Measured properties

As measured, MnWO4 (huebnerite) is found to have a density of 7 g/cm³.
As measured, CoSi2 (Fm-3m, C1) is found to have a density of 5 g/cm³.
Cs2Hg3Se4 (orthorhombic, X-ray density) was studied experimentally, and its density equals 6.8 g/cm³.
Sb (printed as specific gravity) was studied experimentally, and its density equals 6.7 g/cm³.
Pu (α, simple monoclinic, 298 K) was studied experimentally, and its density equals 20 g/cm³.
As measured, Si (Fd-3m, diamond, calculated from lattice constant, 300 K) is found to have a density of 2.3 g/cm³.
As measured, Sr2InSbO6 (cubic) is found to have a density of 6.3 g/cm³.
As measured, CoPSe (Pbca, pararammelsbergite type, 298 K) is found to have a density of 6.4 g/cm³.
As measured, SO3 (P21/c, asbestos-like form) is found to have a density of 2.4 g/cm³.
CaZn(CO3)2 (minrecordite, given as specific gravity) was studied experimentally, and its density equals 3.5 g/cm³.
ZnS (F-43m, sphalerite) was studied experimentally, and its density equals 4.1 g/cm³.
As measured, Ca5(PO4)3Cl (P63/m, chlorapatite) is found to have a density of 3.2 g/cm³.
As measured, Zr (298.15 K) is found to have a density of 6.5 g/cm³.
Mg (hcp, 923 K) was studied experimentally, and its density equals 1.6 g/cm³.
As measured, Al(UO2)2(VO4)2(OH)(H2O)8 (metavanuralite, from X-ray cell) is found to have a density of 3.7 g/cm³.
As measured, Li2B12H12 (Pa-3, powder, cubic, X-ray density) is found to have a density of 1.2 g/cm³.
AgCl (Fm-3m, rock salt) was studied experimentally, and its density equals 5.6 g/cm³.
As measured, Be (nominal density) is found to have a density of 1.9 g/cm³.
As measured, FeSiO3 (298 K) is found to have a density of 4 g/cm³.
As measured, OsO4 (monoclinic, 298 K) is found to have a density of 5.1 g/cm³.
InP (cubic, 300 K) was studied experimentally, and its density equals 4.8 g/cm³.
As measured, Cu (fcc, 293 K) is found to have a density of 8.9 g/cm³.
As measured, Sb2S5 (amorphous) is found to have a density of 4.1 g/cm³.
As measured, Pb (printed as specific gravity) is found to have a density of 11 g/cm³.